Researchers measured BaFe12O19 (ferrimagnetic) and found that its Curie temperature is 725 K.
When CoS1.8Se0.2 (approximate) is measured, the Curie temperature is 42 K.
When Y3Fe5O12 (Ia-3d, garnet) is measured, the Curie temperature is 560 K.
When Fe3P is measured, the Curie temperature is 686 K.
Researchers measured Fe1.67Ge (P63/mmc, Ni2In type) and found that its Curie temperature is 485 K.
When Ni99.3Co0.5 (polycrystal) is measured, the Curie temperature is 630 K.
Researchers measured Ca3Cu3(PO4)4 and found that its Curie temperature is 0.8 K.
Researchers measured Pt0.68Fe0.32 (ferromagnetic above 112 K, antiferromagnetic at low temperature) and found that its Curie temperature is 155 K.